Experimental results

Ni0.8Fe0.2 | measured | saturation magnetisation 1 T
Ni (99 wt% Ni, 1 wt% Fe, saturation induction, 298 K) | measured | saturation magnetisation 0.61 T
YCo5 (P6/mmm, CaCu5 type, along c, 0 K) | measured | saturation magnetisation 1.16 T
CuFe2O4 (saturation) | measured | saturation magnetisation 0.17 T